compound, source, unit cell
"Li32.5W4Nb26O77 (powder, monoclinic cell)", experimental, "a = 29.73 Å, b = 3.821 Å, c = 26.1 Å"
KAlSi3O8 (low microcline), experimental, a = 8.597 Å
"Ge14Ga12Sb20I8 (P-43n, type I clathrate)", experimental, a = 11.273 Å
Ag2HgI4 (β), experimental, "a = 6.304 Å, c = 12.608 Å"
"HgTe (F-43m, zincblende, 298 K)", experimental, a = 6.43 Å
LiBr, experimental, a = 5.5 Å
"ZnGeP2 (I-42d, chalcopyrite)", experimental, "a = 5.46 Å, c = 10.76 Å"
"In (tetragonal, 295 K)", experimental, "a = 4.583 Å, c = 4.936 Å"
"La0.4Sr0.6Co0.4Fe0.6O3 (powder, cubic perovskite)", experimental, a = 3.851 Å
"CoSi (P213, FeSi type (B20))", experimental, a = 4.447 Å
"(NH4)2SiF6 (Fm-3m, K2PtCl6 type)", experimental, a = 8.34 Å
TmBa2Cu3O7 (orthorhombic), experimental, a = 3.802 Å
"Al2O3 (ι, orthorhombic)", experimental, c = 2.92 Å
"Mg2NiH4 (high-temperature cubic, 553 K)", experimental, a = 6.507 Å
"CoPt3 (Pm-3m, Cu3Au (L1_2) type, ordered at 700 C)", experimental, a = 3.831 Å
RbNdSiS4 (orthorhombic), experimental, "a = 6.442 Å, b = 6.647 Å, c = 17.068 Å"
Nd (α (hexagonal)), experimental, "a = 3.659 Å, c = 11.799 Å"
NaFe(SO4)2(H2O)6 (amarillite), experimental, "a = 8.422 Å, b = 10.844 Å, c = 12.461 Å"
"KMnF3 (tetragonal, below Tc2, pseudotetragonal perovskite subcell, 91 K)", experimental, "a = 4.16 Å, c = 4.193 Å"
Ba(Rh0.5Nb0.5)O3 (perovskite), experimental, a = 8.17 Å
"Ir2Nd (Fd-3m, C15 Cu2Mg type)", experimental, a = 7.605 Å
"MgCa4Al4(PO4)6(OH)4(H2O)12 (montgomeryite, monoclinic)", experimental, a = 9.99 Å
"FeP (powder, orthorhombic cell)", experimental, "a = 5.19 Å, b = 3.099 Å, c = 5.79 Å"
LuCrO3 (orthorhombic), experimental, c = 7.475 Å
"TiFe2 (P63/mmc, MgZn2 type)", experimental, "a = 4.787 Å, c = 7.815 Å"
"NbAl3 (I4/mmm, DO22)", experimental, c = 8.6 Å
"Al5Mo (P-31c, hexagonal)", experimental, "a = 4.957 Å, c = 26.22 Å"
"Ca2Sr(PO4)2 (R3c, powder, whitlockite-type)", experimental, "a = 10.561 Å, c = 38.059 Å"
"Sm1.5Gd0.5Fe17N3 (R-3m, powder, Th2Zn17 type, 298 K)", experimental, c = 12.64 Å
CeNi12B6 (298 K), experimental, b = 7.39 Å
"PrO2 (Fm-3m, fluorite type (C1))", experimental, a = 5.39 Å
"InP (temperature approximate, 873 K)", experimental, a = 5.887 Å